| compound | unit cell, measured |
|---|---|
| Ge5Sb2Te8 (Fm-3m, rock-salt type, quenched metastable, disordered cation vacancies) | a = 5.977 Å |
| AgGaGe5Se12 (orthorhombic) | b = 23.64 Å |
| Co(NH3)5(H2O)I3 (J2_1 or related) | a = 10.84 Å |
| Na2Si2O5 (high-temperature orthorhombic form) | a = 6.428 Å, b = 15.45 Å, c = 4.909 Å |